formula	linear thermal expansion coefficient (experimental) [10⁻⁶/K]
Al2O3 (sapphire, in plane of substrate, manufacturer's value)	5
Eu (along a, 298 K)	35
LiBr	50
SiC (hexagonal, 298 to 1273 K)	5
Ca2GeO4 (γ (olivine type), approximate, along b, 298 to 773 K)	3
Gd2O3 (cubic, mean)	8.2
Cu (electrolytic copper)	17
CdS (along c, 600 K)	4.2